{"formula": "Tb (P63/mmc, α, hcp, 0 K)", "source": "measured", "cohesive energy [eV per atom]": 4.1}
{"formula": "Ag (heat of sublimation, read off a published curve)", "source": "measured", "cohesive energy [eV per atom]": 3.1}
{"formula": "IrO2 (tetragonal, 0 K)", "source": "measured", "cohesive energy [eV per atom]": 4.7}
{"formula": "Tb", "source": "measured", "cohesive energy [eV per atom]": 4.1}
{"formula": "W ((110) face, kink-site atom binding energy, from ion energy deficit assuming 0.2 eV activation energy)", "source": "measured", "cohesive energy [eV per atom]": 9.1}
{"formula": "Ag (at 0 K)", "source": "measured", "cohesive energy [eV per atom]": 3}
{"formula": "Zn (sublimation energy)", "source": "measured", "cohesive energy [eV per atom]": 1.4}
{"formula": "Cl (solid, atomization enthalpy at 0 K, 0 K)", "source": "measured", "cohesive energy [eV per atom]": 1.4}
{"formula": "ZnI2", "source": "measured", "cohesive energy [eV per atom]": 1.8}
{"formula": "Tm (0 K)", "source": "measured", "cohesive energy [eV per atom]": 2.6}
{"formula": "K (sublimation energy)", "source": "measured", "cohesive energy [eV per atom]": 0.94}
{"formula": "Be2C (cubic, atomization energy from thermochemical data at 298 K, 298 K)", "source": "measured", "cohesive energy [eV per atom]": 5.1}